Mo (at 400 nm, polished, 294 K) | measured | reflectance 61 %
Ni11As8 (P41212, at 580 nm, maucherite, R1, lower reflectance of anisotropic section) | measured | reflectance 50 %
Cr (at 357 nm, polished surface) | measured | reflectance 41 %
PbTe (at 470 nm, altaite) | measured | reflectance 70 %
ZnS (F-43m, at 700 nm, sphalerite, natural mineral) | measured | reflectance 16 %
BN (F-43m, at 8696 nm, zincblende, reststrahlen maximum) | measured | reflectance 84 %
Pd (at 579 nm, specular) | measured | reflectance 65 %
Au (film, at 400 nm, fresh vacuum-evaporated surface) | measured | reflectance 39 %
CoAsS (at 650 nm, cobaltite) | measured | reflectance 53 %
CaWO4 (I41/a, at 650 nm, scheelite, in the basal plane) | measured | reflectance 9.8 %
Au (at 546 nm, native gold) | measured | reflectance 78 %
Cu5Se4 (at 580 nm, athabascaite, R2, maximum for polarised light) | measured | reflectance 25 %
Tl3AsS3 (R3m, at 650 nm, ellisite) | measured | reflectance 28 %
W (at 10600 nm) | measured | reflectance 96 %
FeTiO3 (ilmenite, white light, natural mineral, mean value) | measured | reflectance 19 %
GaAs (at 36100 nm, reststrahlen peak maximum, 298 K) | measured | reflectance 91 %